Laboratory data

## Cu (293 K)
Measured results
resistivity: 1.78 μΩ cm